Reported measurements

composition, source, breakdown field [MV/cm]
"ZrO2 (film, approximate, solution-processed, photonic cured, 32-50 nm thick)", experimental, 2.3